Laboratory data

According to lab measurements, K4P4O12(H2O)2 (amorphous, printed as specific gravity, 287.65 K) has a density of 2.264 g/cm³.
In the laboratory, YScO3 (perovskite, from unit-cell volume) shows a density of 4.931 g/cm³.